Cu₃Pt is a metal (E_g = 0 eV).

YbAgCu₄ is a metallic conductor, and has no band gap.